Laboratory data

## Al2O3 (film, on Si(100), from measured 3.23 eV barrier less Si gap 1.12 eV, with Si, Al2O3's edge is higher)
Measured results
size of the conduction band offset: 2.1 eV

## CuInSe2 (amorphous Si on fractured CuInSe2, with Si, Si's edge is higher)
Measured results
size of the conduction band offset: 0.21 eV

## AlAs (average, amorphous or crystalline Ge on AlAs and AlAs on Ge(100), with Ge)
Measured results
size of the conduction band offset: 0.67 eV

## WSe2 (between bilayer and monolayer of the same compound, lateral homojunction, with WSe2)
Measured results
size of the conduction band offset: 0.15 eV

## AlAs (with GaAs, AlAs's edge is higher, 300 K)
Measured results
size of the conduction band offset: 0.29 eV

## HfO2 (film, MOCVD film, with Ge, HfO2's edge is higher)
Measured results
size of the conduction band offset: 2 eV

## SiO2 (amorphous, film, approximate value, gate oxide on silicon, with Si, SiO2's edge is higher)
Measured results
size of the conduction band offset: 3 eV

## Ta2O5 (film, with Si, Ta2O5's edge is higher)
Measured results
size of the conduction band offset: 0.28 eV